Measured properties

## Na2WO4
Experimental results
melting point: 705 °C

## AuMg2
Experimental results
melting point: 796 °C